composition	exciton binding energy (measured) [eV]
ZnTe	0.0132